{"formula": "RbBr (105 K)", "source": "experimental", "thermal conductivity [W/(m K)]": 12.2}
{"formula": "Pb0.96Cd0.04Se (polycrystal, total, n-type, 1% Sb doped, 300 K)", "source": "experimental", "thermal conductivity [W/(m K)]": 2.08}
{"formula": "Ti1.025S2 (polycrystal, lattice part, in-plane direction of sintered sample, in the basal plane, 700 K)", "source": "experimental", "thermal conductivity [W/(m K)]": 1.08}
{"formula": "Cu0.706Zn0.294 (273.15 K)", "source": "experimental", "thermal conductivity [W/(m K)]": 96.9}
{"formula": "Al (Fm-3m, fcc, 99.996% purity, 298 K)", "source": "experimental", "thermal conductivity [W/(m K)]": 235.2}
{"formula": "Fe (99.97% pure, 273 K)", "source": "experimental", "thermal conductivity [W/(m K)]": 79.5}
{"formula": "Gd (along c, 300 K)", "source": "experimental", "thermal conductivity [W/(m K)]": 10.8}
{"formula": "Ni3Al (polycrystal, annealed, residual resistivity 2.44 uohm cm, 300 K)", "source": "experimental", "thermal conductivity [W/(m K)]": 29.08}
{"formula": "Na4Al3Si3O12Cl (sodalite, 298 K)", "source": "experimental", "thermal conductivity [W/(m K)]": 2.51}
{"formula": "Re (100 K)", "source": "experimental", "thermal conductivity [W/(m K)]": 58.8}
{"formula": "C (C60 fullerite)", "source": "experimental", "thermal conductivity [W/(m K)]": 0.4}
{"formula": "Ni (1500 K)", "source": "experimental", "thermal conductivity [W/(m K)]": 82.3}
{"formula": "Fe (pure, 273 K)", "source": "experimental", "thermal conductivity [W/(m K)]": 73}
{"formula": "Al23O27N5 (ceramic, γ-AlON, spinel)", "source": "experimental", "thermal conductivity [W/(m K)]": 12.6}
{"formula": "Ti4AlN2.9 (1300 K)", "source": "experimental", "thermal conductivity [W/(m K)]": 20}
{"formula": "ZnO (ceramic, undoped, solid-state reaction, approximate value, 973 K)", "source": "experimental", "thermal conductivity [W/(m K)]": 3.1}
{"formula": "Be3Al2Si6O18 (beryl, along c, 298 K)", "source": "experimental", "thermal conductivity [W/(m K)]": 9.4}
{"formula": "AlP (cubic)", "source": "experimental", "thermal conductivity [W/(m K)]": 92}
{"formula": "C (graphite, HOPG, in the basal plane, 298 K)", "source": "experimental", "thermal conductivity [W/(m K)]": 2000}
{"formula": "Fe (RRR 300, smoothed fit to measured data, 100 K)", "source": "experimental", "thermal conductivity [W/(m K)]": 130}
{"formula": "Al (approximate typical value)", "source": "experimental", "thermal conductivity [W/(m K)]": 240}
{"formula": "Zn (highest-purity specimen, 300 K)", "source": "experimental", "thermal conductivity [W/(m K)]": 120}
{"formula": "Cu (366 K)", "source": "experimental", "thermal conductivity [W/(m K)]": 374}
{"formula": "Au (fcc)", "source": "experimental", "thermal conductivity [W/(m K)]": 289}
{"formula": "Mg2SiO4 (forsterite, 1073 K)", "source": "experimental", "thermal conductivity [W/(m K)]": 1.84}
{"formula": "Al2O3 (ceramic, nominally 99.5% pure, 293 K)", "source": "experimental", "thermal conductivity [W/(m K)]": 31.4}
{"formula": "Bi (at STP)", "source": "experimental", "thermal conductivity [W/(m K)]": 8.4}
{"formula": "Cr (bcc, 293 K)", "source": "experimental", "thermal conductivity [W/(m K)]": 91}
{"formula": "ZnO (along c, 200 K)", "source": "experimental", "thermal conductivity [W/(m K)]": 95}
{"formula": "Ba8Ga16Sn30 (I-43m, clathrate type VIII, n-type, 100 K)", "source": "experimental", "thermal conductivity [W/(m K)]": 1.1}
{"formula": "Mg (fibre)", "source": "experimental", "thermal conductivity [W/(m K)]": 157.4}
{"formula": "Lu2SiO5 (C2/c, monoclinic C)", "source": "experimental", "thermal conductivity [W/(m K)]": 5.3}